[experimental] CaCO3 (calcite, mean value for mineral): transverse speed of sound = 3.39 km/s
[experimental] Zr: transverse speed of sound = 2.3 km/s